CsSmGeSe4 is a semiconductor with a bandgap of approximately 2.2 eV.

Consider CsTaGeS5, which has a bandgap of 1.99 eV.